Values from experiment

| compound | elastic constant C11 [GPa], measured |
|---|---|
| Si0.65Ge0.35 (film, epitaxial films on Si(100), 298 K) | 149.5 |
| CuZn (Pm-3m, B2, 298 K) | 129 |
| Pb(Zn0.3183Nb0.6367)Ti0.045O3 (constant field) | 110 |
| Co2Zr | 233 |
| AgBr | 56.2 |
| NaCl (Fm-3m, rocksalt) | 48.5 |
| Ni3Fe (Pm-3m, L1_2, 298 K) | 246 |
| RbH2PO4 (KDP type) | 66.97 |
| Co (hexagonal, 293 K) | 307 |
| NaNO3 (R-3c, nitratine, 298 K) | 54.6 |
| Co2SiO4 (500 K) | 301.1 |
| Nb (Im-3m, bcc) | 247 |
| Y3Al5O12 (Ia-3d, garnet, 300 K) | 334 |
| (NH4)2BeF4 (260 K) | 34.49 |
| Ar (Fm-3m, fcc, 82 K) | 2.33 |
| MgO (Fm-3m, NaCl type, adiabatic, 298 K) | 296.64 |